- RbF: heat of fusion (measured) 26.4 kJ/mol